[measured] ZrO2 (monoclinic, atomization enthalpy at 298 K, 298 K): cohesive energy = 7.63 eV per atom